{"formula": "Na2HAsO4(H2O)12 (at 535 nm, greatest principal value)", "source": "experimental", "refractive index": 1.4545}
{"formula": "NH4H2AsO4 (I-42d, at 589 nm, tetragonal, in the basal plane)", "source": "experimental", "refractive index": 1.5766}
{"formula": "Y3Al5O12 (at 2300 nm)", "source": "experimental", "refractive index": 1.8}
{"formula": "Gd2(MoO4)3 (at 546 nm, β, along c)", "source": "experimental", "refractive index": 1.9065}